Reported measurements

| formula | unit cell, lab-measured |
|---|---|
| Na3Mg3Ca5Al19Si117O272(H2O)93 (gottardiite) | a = 13.7 Å, b = 25.21 Å, c = 22.66 Å |
| CrSb2 (loellingite) | a = 6.02 Å |
| Co2Cr0.6Fe0.4Al (polycrystal, B2, not annealed; doubled cell, as for L2_1) | a = 5.74 Å |
| Cr3GaN (cubic) | a = 3.87 Å |